Experiments find that Ca3SiO5 (M3, stabilized with Mg) has a unit cell of a = 33.083 Å, b = 7.027 Å, c = 18.499 Å.
Experiments find that Tl3PO4 (P63) has a unit cell of a = 8.369 Å, c = 5.111 Å.
Experiments find that Zn3As2 (P42/nmc) has a unit cell of a = 8.33 Å, c = 11.78 Å.
Experiment gives Cs2ZnBr4 (orthorhombic) a unit cell of a = 10.196 Å, b = 7.77 Å, c = 13.517 Å.